According to lab measurements, FeBr2 (low-temperature saturation value, for Fe) has a hyperfine field of 3 T. According to lab measurements, AgFeS2 (I-42d, powder, chalcopyrite, for Fe, 298 K) has a hyperfine field of 37 T.